composition & method & unit cell \\
\hline
Na2FeB3P2O11(OH)(H2O)0.67 (hexagonal) & experiment & a = 11.81 Å, c = 12.07 Å \\
As2V4O13 (triclinic cell) & experiment & a = 4.94 Å, b = 4.99 Å, c = 8.82 Å \\